MnCl2(H2O)4 was studied experimentally, and its Néel temperature equals 1.6 K.

Ho (to basal-plane helical antiferromagnet, zero field) was studied experimentally, and its Néel temperature equals 135 K.

As measured, TbH2 (Fm-3m, β, CaF2 type) is found to have a Néel temperature of 17 K.

As measured, FeS (F-43m, zincblende, becomes orthorhombic below TN) is found to have a Néel temperature of 238 K.

As measured, BaFe2As2 (approximate, accompanies tetragonal-orthorhombic transition) is found to have a Néel temperature of 140 K.

MnS (γ, bulk, approximate) was studied experimentally, and its Néel temperature equals 80 K.

ErFeO3 (Er sublattice ordering only) was studied experimentally, and its Néel temperature equals 4.3 K.

FeS was studied experimentally, and its Néel temperature equals 589 K.

Cr0.98Ru0.02 was studied experimentally, and its Néel temperature equals 573 K.

As measured, Tm (P63/mmc, hcp, to sinusoidal state) is found to have a Néel temperature of 56 K.

GdPdSn was studied experimentally, and its Néel temperature equals 15 K.

As measured, NdTiO3 (G-type) is found to have a Néel temperature of 94 K.

As measured, Mn3Pt0.5Rh0.5 (atomically ordered) is found to have a Néel temperature of 683 K.

As measured, CsO2 is found to have a Néel temperature of 10 K.

As measured, ZnV2O4 (spinel) is found to have a Néel temperature of 40 K.

As measured, HoGa2 is found to have a Néel temperature of 8 K.

TbH2 was studied experimentally, and its Néel temperature equals 16 K.

K3MoCl6 was studied experimentally, and its Néel temperature equals 6.6 K.

MnGe (P213, B20, helimagnetic ordering temperature) was studied experimentally, and its Néel temperature equals 170 K.

FeCl2 (layered hexagonal) was studied experimentally, and its Néel temperature equals 24 K.

As measured, FeO (Fm-3m, rock-salt, wüstite, slightly iron-deficient) is found to have a Néel temperature of 198 K.

TbCo2Si2 was studied experimentally, and its Néel temperature equals 45 K.

CeB6 (zero field, below quadrupolar ordering at higher temperature) was studied experimentally, and its Néel temperature equals 2.4 K.

As measured, NiO is found to have a Néel temperature of 525 K.